Fe (Fm-3m, γ (fcc), for Ni) | experimental | activation energy of diffusion 282 kJ/mol
Ag (polycrystal, for Pb, 973 to 1098 K) | experimental | activation energy of diffusion 159.5 kJ/mol
Hf (polycrystal, β, for Hf, 2000 to 2850 K) | experimental | activation energy of diffusion 159.1 kJ/mol
Ti (for C, 1673 to 1873 K) | experimental | activation energy of diffusion 84 kJ/mol
Cu (polycrystal, for Cu, 1005 to 1145 K) | experimental | activation energy of diffusion 210 kJ/mol
V0.99Zr0.01 (polycrystal, for V, 1578 to 1888 K) | experimental | activation energy of diffusion 379.4 kJ/mol
Zr (Im-3m, β, for C, 1143 to 1523 K) | experimental | activation energy of diffusion 133.1 kJ/mol
Cr0.0349Zr0.9651 (polycrystal, for Zr, 1196 to 1518 K) | experimental | activation energy of diffusion 169 kJ/mol
Al2O3 (chemically polished or Ar ion milled, for O) | experimental | activation energy of diffusion 665 kJ/mol